Laboratory data

- MgO (cF8): unit cell (measured) a = 4.21 Å
- K4C60 (powder, body-centered tetragonal): unit cell (measured) a = 11.886 Å, c = 10.774 Å